Laboratory data

[experimental] Na0.8Cd0.1NbO3 (ceramic, poled piezoelectric ceramic, eps33 along poling axis): static permittivity = 2000
[experimental] K0.25Na0.75NbO3 (orthorhombic, pseudocubic direction, unpoled, along [110], 298 K): static permittivity = 423
[experimental] Sr0.25Ba0.75Nb2O6 (unclamped (constant stress), along c, 298 K): static permittivity = 250
[experimental] KH2AsO4 (paraelectric, point group -42m, clamped (constant strain), in the basal plane): static permittivity = 53
[experimental] Al2O3 (sapphire, at 10 GHz, in the basal plane): static permittivity = 9.4
[experimental] PbTiO3 (film, at 10 kHz, epitaxial (111) film on sapphire, comb electrodes, 298 K): static permittivity = 370
[experimental] SiO2 (amorphous, fused silica, same value at 100 Hz, 1 MHz and 10 GHz, 298 K): static permittivity = 3.78
[experimental] Nb2O5 (amorphous, ac value): static permittivity = 41.4
[experimental] Ca3TaGa3Si2O14 (langasite type, along c, 290 K): static permittivity = 24.6
[experimental] Pb0.92La0.08(Zr0.69Ti0.31)0.98O3 (ceramic, perovskite, at 1 kHz, hot-pressed, undoped PLZT 8/69/31, 305 K): static permittivity = 5764
[experimental] BaTiO3 (unclamped, in the basal plane): static permittivity = 3600
[experimental] BN (bulk material): static permittivity = 4.1